Experimental results

composition & method & melting point [°C] \\
\hline
MnNb2O6 (Pbcn, columbite) & experiment & 1540 \\
PrSi2 (tetragonal) & experiment & 1712 \\
La (γ (bcc)) & experiment & 920 \\
HfCl4 (under 25 standard pressures, sublimes at 1 atm) & experiment & 432 \\
P (yellow (P4)) & experiment & 44.1 \\
CsPb2Bi3Te7 (orthorhombic) & experiment & 582 \\
AgGaSiSe4 (orthorhombic, congruent) & experiment & 774 \\
AmF3 (hexagonal) & experiment & 1395 \\
KBrO3 (trigonal, decomposition listed at 370 C) & experiment & 434 \\
NaSn & experiment & 576 \\
CsF (NaCl type) & experiment & 703 \\
Gd2GeO5 & experiment & 1880 \\
BaTiO3 (approximate) & experiment & 1620 \\
PFCl2 & experiment & -144 \\
K2Mo4O13 & experiment & 546 \\
K3TiCl6 (congruent) & experiment & 783 \\